According to lab measurements, Cu0.2836Ni0.7164 (400 K) has a resistivity of 45 μΩ cm.
According to lab measurements, Ni (273 K) has a resistivity of 6.3 μΩ cm.
According to lab measurements, Gd0.537Au0.463 (amorphous, 297 K) has a resistivity of 205 μΩ cm.
According to lab measurements, Ca (polycrystal, 78.2 K) has a resistivity of 0.7 μΩ cm.
According to lab measurements, Ni (473 K) has a resistivity of 16 μΩ cm.
According to lab measurements, Rh (ideal part, residual resistivity 0.0084 uohm cm separated, 1750 K) has a resistivity of 41 μΩ cm.
In the laboratory, TaSi2 shows a resistivity of 46 μΩ cm.
According to lab measurements, NbN0.87 (77 K) has a resistivity of 61 μΩ cm.
In the laboratory, Fe (polycrystal, conductivity, annealed, 298 K) shows a resistivity of 10 μΩ cm.
In the laboratory, Pd (99.85% Pd, 293 K) shows a resistivity of 11 μΩ cm.
According to lab measurements, Fe (150 K) has a resistivity of 3.5 μΩ cm.
According to lab measurements, W (conductivity, rounded to integer) has a resistivity of 5.3 μΩ cm.
In the laboratory, NiAl (β, 298 K) shows a resistivity of 8.4 μΩ cm.
According to lab measurements, Au (273 K) has a resistivity of 2 μΩ cm.
In the laboratory, Hg (solid, along c, 85.65 K) shows a resistivity of 5.6 μΩ cm.
According to lab measurements, Ni (polycrystal, 900 K) has a resistivity of 39 μΩ cm.